composition, source, refractive index
"SiC (at 589 nm, moissanite, hexagonal, along c)", lab-measured, 2.69
"PbMoO4 (at 600 nm, in the basal plane)", lab-measured, 2.403
"Fe3(PO4)2(OH)2 (P21/c, at 589 nm, barbosalite, least principal value)", lab-measured, 1.77
"Mg3Nd2(NO3)12(H2O)24 (at 589 nm, along c)", lab-measured, 1.5192
InP (at 1550 nm), lab-measured, 3.17
Si (at 750 nm), lab-measured, 3.7
"Na2SO4 (at 589 nm, thenardite, least principal value)", lab-measured, 1.469
"Zn3(AsO4)2(H2O)8 (at 589 nm, koettigite, greatest principal value)", lab-measured, 1.671
"SiO2 (at 400 nm, quartz, read from a plotted curve, in the basal plane)", lab-measured, 1.556
"CdGeAs2 (I-42d, at 3000 nm, chalcopyrite, along c)", lab-measured, 3.6775
"CuGaSe2 (I-42d, at 10000 nm, chalcopyrite, in the basal plane)", lab-measured, 2.6974
"ZnS (at 500 nm, hexagonal, along c)", lab-measured, 2.425
"Al2SiO5 (Pnma, at 589 nm, sillimanite, least principal value)", lab-measured, 1.658
"PbSO4 (anglesite, red light, least principal value)", lab-measured, 1.874
"Pb0.93La0.07(Zr0.65Ti0.35)0.9825O3 (ceramic, at 550 nm, 300 K)", lab-measured, 2.55
CaF2 (rounded value), lab-measured, 1.4